Experimental results

[measured] Fe (99.98% purity): Curie temperature = 770 °C
[measured] Fe0.971Si0.029 (1.5% Si by weight): Curie temperature = 760 °C
[measured] Mn0.45Co0.10Al0.45 (Pm-3m, kappa phase (CsCl type)): Curie temperature = 195 °C
[measured] Pr2Fe17 (powder): Curie temperature = 10 °C